Q: What density has been measured for PtS (P42/mmc, cooperite, 298 K)?
A: 10 g/cm³.

Task: give the experimental result for RbTaGeS5 (triclinic, calculated from X-ray cell).
Answer: density 4.1 g/cm³

Q: What density has been measured for HgO (rhombic, yellow form, 293 K)?
A: 11 g/cm³.

Q: What density has been measured for MgCl2(H2O)6 (293 K)?
A: 1.6 g/cm³.

Q: What density has been measured for SiO2 (quartz, approximate theoretical density)?
A: 2.6 g/cm³.

Q: What density has been measured for CaTi0.05Sn0.95SiO5 (C2/c, malayaite, calculated from X-ray cell, 298 K)?
A: 4.5 g/cm³.

Q: What density has been measured for BaPuO3 (perovskite type)?
A: 8.4 g/cm³.

Task: give the experimental result for PbWO4 (raspite).
Answer: density 8.5 g/cm³

Task: give the experimental result for BeAl2O4 (chrysoberyl, printed as specific gravity).
Answer: density 3.7 g/cm³

Q: What density has been measured for U0.8Pu0.2N (Fm-3m, rock-salt)?
A: 14 g/cm³.

Q: What density has been measured for SiO2 (polycrystal, α-quartz)?
A: 2.6 g/cm³.

Task: give the experimental result for HgSe (F-43m, zincblende).
Answer: density 8.2 g/cm³

Task: give the experimental result for NiSO4(H2O) (C2/c, powder, monoclinic, X-ray density, 293 K).
Answer: density 3.4 g/cm³

Q: What density has been measured for Ca3V2(SiO4)3 (Ia-3d, garnet)?
A: 3.8 g/cm³.

Task: give the experimental result for Al2O3 (R-3c, ceramic, corundum, microcrystalline tool ceramic).
Answer: density 4 g/cm³

Q: What density has been measured for W2B (I4/mcm)?
A: 17 g/cm³.